The band gap of lanthanum pentanickel is 0 eV, as it is metallic. For Ni5Zr, the band gap is zero. It takes around 21.58 eV to lift an electron across the band gap of neon (Ne). Neodymium has no band gap: it is a metal. Neodymium(III) sulfide (Nd2S3) has a 2.65 eV band gap. Neodymium monosulfide (NdS) has no band gap: it is a metal.